Experimental results

composition & method & linear thermal expansion coefficient [10⁻⁶/K] \\
\hline
Pu (298 K) & experiment & 50 \\
RbBr & experiment & 38 \\
La2NiO4 (oxygen-excess La2NiO4+delta, approximate mean value) & experiment & 11.13 \\
W (recommended value, 1000 K) & experiment & 5.2 \\
Au (298 to 373 K) & experiment & 14.2 \\
Au0.99Pt0.01 (composition converted from wt%, 288 K) & experiment & 15.1 \\
CrB2 (hexagonal, 293 to 1273 K) & experiment & 11 \\
Fe2SiO4 (fayalite, along b, 300 K) & experiment & 7.9 \\